[measured] Sc2Fe3Ge (MgZn2 type): unit cell = a = 5 Å, c = 8.15 Å